Values from experiment

- Ti (polycrystal, layer in roll-bonded Al/Ti laminate, annealed 24 h at 600 C, 20 mN maximum load, 298 K): nanoindentation hardness (measured) 2.1 GPa
- Al2O3 (film, ion beam sputtered, 400 nm thick): nanoindentation hardness (measured) 8.3 GPa
- Si ((111) face, calibrated assuming modulus 157 GPa): nanoindentation hardness (measured) 12 GPa
- Si ((111) face, 100 uN load, about 7 nm depth): nanoindentation hardness (measured) 11.7 GPa
- Gd2Zr2O7 (ceramic, disordered fluorite, pressureless sintered): nanoindentation hardness (measured) 16.6 GPa
- Ti3SiC2 (P63/mmc, film, levelled-out value at higher indentation loads, ~0.6 um film; higher at low load): nanoindentation hardness (measured) 15 GPa
- SiC (amorphous, film, approximate; sputter/laser-deposited film with SiC-like bonding, stoichiometry not exact, possibly nanocrystalline, 298 K): nanoindentation hardness (measured) 15 GPa
- Hf0.25Zr0.75NiSn0.99Sb0.01 (polycrystal, half-Heusler, ball-milled and hot-pressed): nanoindentation hardness (measured) 9.1 GPa